{"formula": "In (tetragonal, calorimetric)", "source": "measured", "Debye temperature [K]": 110}
{"formula": "Sn (I41/amd, white, low-temperature limit)", "source": "measured", "Debye temperature [K]": 200}